Measured properties

Q: What diffusion prefactor D0 has been measured for Si (diamond cubic, for Si)?
A: 1460 cm²/s.

Q: What diffusion prefactor D0 has been measured for Cu (infinite dilution, for Hg)?
A: 0.35 cm²/s.

Q: What diffusion prefactor D0 has been measured for U (for Cr, 1070 to 1310 K)?
A: 0.0055 cm²/s.

Task: give the experimental result for Pu (δ (fcc), for Pu).
Answer: diffusion prefactor D0 0.052 cm²/s

Task: give the experimental result for KCl (doped with 61 ppm SrCl2, for K, 799 to 948 K).
Answer: diffusion prefactor D0 1.84e-05 cm²/s

Q: What diffusion prefactor D0 has been measured for Pd0.5Ag0.5 (foil not annealed, for D)?
A: 0.0013 cm²/s.

Task: give the experimental result for Au0.49Zn0.51 (β', ordered, for Au, 701 to 923 K).
Answer: diffusion prefactor D0 0.016 cm²/s

Q: What diffusion prefactor D0 has been measured for Cu (polycrystal, for Cu, 1123 to 1323 K)?
A: 0.62 cm²/s.

Q: What diffusion prefactor D0 has been measured for Zr (α, for V, 873 to 1123 K)?
A: 1.12e-08 cm²/s.

Task: give the experimental result for Cu3Sn (ε, tracer, bulk, for Sn).
Answer: diffusion prefactor D0 7.9e-06 cm²/s

Task: give the experimental result for KBr (Fm-3m, NaCl type, for Br, 843 to 973 K).
Answer: diffusion prefactor D0 0.006 cm²/s

Q: What diffusion prefactor D0 has been measured for Pt (14.9 at% Ni alloy, for Ni, 1316 to 1674 K)?
A: 0.00078 cm²/s.

Q: What diffusion prefactor D0 has been measured for CdTe (Cd-saturated, undoped, for Cd, 783 to 1193 K)?
A: 326 cm²/s.

Q: What diffusion prefactor D0 has been measured for NaCl (for Cl)?
A: 110 cm²/s.

Task: give the experimental result for Te (polycrystal, for Tl, 633 to 703 K).
Answer: diffusion prefactor D0 320 cm²/s

Q: What diffusion prefactor D0 has been measured for Pu (polycrystal, δ, for Co, 617 to 699 K)?
A: 0.012 cm²/s.

Task: give the experimental result for Si (for Sn).
Answer: diffusion prefactor D0 5000 cm²/s

Q: What diffusion prefactor D0 has been measured for Ti (polycrystal, β, first of two listed Arrhenius terms, for Ni, 1198 to 1873 K)?
A: 0.0092 cm²/s.

Task: give the experimental result for CaAl2Si2O8 (anorthite, dry, for O, along parallel to (010)).
Answer: diffusion prefactor D0 8.4e-09 cm²/s

Q: What diffusion prefactor D0 has been measured for Fe (α, for Ag, 1053 to 1173 K)?
A: 38 cm²/s.

Q: What diffusion prefactor D0 has been measured for Mg (P63/mmc, hcp, self-diffusion, for Mg, in the basal plane)?
A: 1.5 cm²/s.

Q: What diffusion prefactor D0 has been measured for Ni0.9479Nb0.0521 (for Ni, 1303 to 1503 K)?
A: 0.2 cm²/s.

Task: give the experimental result for Ti (polycrystal, β, 99.24% pure, for Cr, 1273 to 1473 K).
Answer: diffusion prefactor D0 0.005 cm²/s

Q: What diffusion prefactor D0 has been measured for Fe (Im-3m, α, bcc, ferromagnetic range, for Ag)?
A: 38 cm²/s.